When CdO (298 K) is measured, the heat capacity is 42.97 J/(mol K).

When Al (300 K) is measured, the heat capacity is 24.3 J/(mol K).

When NaI (298 K) is measured, the heat capacity is 52 J/(mol K).

When Mg (P63/mmc, hcp, mean over 0-100 C, 273 to 373 K) is measured, the heat capacity is 25.03 J/(mol K).

Researchers measured B (300 K) and found that its heat capacity is 11.9 J/(mol K).

Researchers measured W (Im-3m, bcc) and found that its heat capacity is 25.7 J/(mol K).

Researchers measured Ti (polycrystal, commercial purity, ASTM grade 1) and found that its heat capacity is 25.8 J/(mol K).

Researchers measured Nb2O5 and found that its heat capacity is 133.5 J/(mol K).

When Ga2Se3 (α, 298 K) is measured, the heat capacity is 116.3 J/(mol K).

Researchers measured Cr (high-density electrodeposit from fused salt) and found that its heat capacity is 23.3 J/(mol K).

Researchers measured MoO3 (298.16 K) and found that its heat capacity is 73.88 J/(mol K).

Researchers measured Mg2TiO4 (298 K) and found that its heat capacity is 128.16 J/(mol K).

Researchers measured Ca (mean over 0 to 100 C, 273 to 373 K) and found that its heat capacity is 26.5 J/(mol K).

When Co is measured, the heat capacity is 26.3 J/(mol K).

Researchers measured Yb (Fm-3m, fcc) and found that its heat capacity is 26.74 J/(mol K).

When MgZn2 (mean over 17-100 C, 290 to 373 K) is measured, the heat capacity is 75 J/(mol K).

Researchers measured TiO2 (I41/amd, anatase, 298 K) and found that its heat capacity is 55.183 J/(mol K).

Researchers measured Pt (technically pure, 298 K) and found that its heat capacity is 25.2 J/(mol K).

Researchers measured Lu2O3 (298.15 K) and found that its heat capacity is 101.8 J/(mol K).

When SiO2 (amorphous) is measured, the heat capacity is 44.82 J/(mol K).

When MgCO3 (R-3c, magnesite, 298 K) is measured, the heat capacity is 70.7 J/(mol K).

Researchers measured Co and found that its heat capacity is 26.38 J/(mol K).

When U (mean over range, 273 to 373 K) is measured, the heat capacity is 27.8 J/(mol K).

When Ce (298 K) is measured, the heat capacity is 27.6 J/(mol K).

Researchers measured Th(NO3)4(H2O)5 (orthorhombic, 298 K) and found that its heat capacity is 480.82 J/(mol K).

Researchers measured AlOOH (diaspore, 293 K) and found that its heat capacity is 52.8 J/(mol K).

When ZnSO4(H2O)6 (298 K) is measured, the heat capacity is 356.8 J/(mol K).

When Ni (polycrystal, mean over range, 273 to 373 K) is measured, the heat capacity is 27 J/(mol K).

When MgZn2 (298 K) is measured, the heat capacity is 74.6 J/(mol K).

When W (mean over 15-100 C, 288 to 373 K) is measured, the heat capacity is 26.17 J/(mol K).

When Mg (298 K) is measured, the heat capacity is 24.39 J/(mol K).

Researchers measured Mn2O3 (298 K) and found that its heat capacity is 98 J/(mol K).